{"formula": "YC2 (load 50 g)", "source": "experimental", "microindentation hardness [kgf/mm²]": 708}
{"formula": "HfC (Fm-3m, B1 (rock-salt), 50 g load)", "source": "experimental", "microindentation hardness [kgf/mm²]": 2700}